Experimental results

- YCl3 (monoclinic): melting point (measured) 721 °C